Values from experiment

When (NH4)2(UO2)Cl4(H2O)2 (at 589 nm, least principal value) is measured, the refractive index is 1.566.
Researchers measured MnS (Fm-3m, at 11000 nm, α) and found that its refractive index is 2.508.